Experimental results

Experiment gives Bi0.1PtSb0.9 (P63/mmc, B8_1 (NiAs type)) a superconducting temperature of 2 K.
Experiments find that (Pb0.5Cu0.5)(Sr0.875Eu0.125)2(Eu0.75Ce0.25)2Cu2O9 (ceramic, 1222, onset, maximum observed, nominal composition, oxygen content approximate) has a superconducting temperature of 28 K.
Experiments find that YBa2Cu3O7 (oxygen content 7-delta) has a superconducting temperature of 95 K.
Experiments find that Nb3Rh0.95Co0.05 (Pm-3n, Cr3Si type) has a superconducting temperature of 2 K.
Experiments find that PtTe has a superconducting temperature of 0.59 K.
Experiment gives NaFeAs (undoped) a superconducting temperature of 9 K.
Experiment gives C0.75Hf0.05Mo0.95 (highest reported) a superconducting temperature of 14 K.
Experiments find that Be (film, quench-condensed film) has a superconducting temperature of 9.9 K.
Experiments find that Ag5Hg8 (D8_2) has a superconducting temperature of 0.64 K.
Experiments find that SmBa2Cu3O7 (ceramic, intragrain, after annealing in 250 bar oxygen, oxygen content 7-delta) has a superconducting temperature of 95 K.
Experiment gives Ti (hexagonal) a superconducting temperature of 0.4 K.
Experiments find that NaMo6S8 (R-3, Chevrel) has a superconducting temperature of 8.6 K.